LiB3O5 is known to have a band gap of 7.78 eV. Li2BaSnSe4 is known to have a band gap of 2.18 eV.